formula, source, cohesive energy [kcal/mol]
Mg (atomization energy), lab-measured, 35.2
Nb, lab-measured, 184.5
"Cd (corrected to 0 K, 0 K)", lab-measured, 28
S (heat of sublimation), lab-measured, 66